In the laboratory, KAlSi3O8 (at 589 nm, orthoclase, middle principal value) shows a refractive index of 1.522.
In the laboratory, NH4H2PO4 (at 632.816 nm, relative to air, in the basal plane, 298 K) shows a refractive index of 1.5219.